composition & method & heat capacity [J/(mol K)] \\
\hline
Mn & experiment & 23.6 \\
Y (hcp, 293 K) & experiment & 26 \\